According to lab measurements, C (Fd-3m, film, 1e+14 carriers per cm³, diamond, boron-doped homoepitaxial CVD film, Hall, 298 K) has a hole mobility of 290 cm²/(V s).

According to lab measurements, PbTe (5e+18 carriers per cm³, p-type, undoped, Hall, 77 K) has a hole mobility of 1000 cm²/(V s).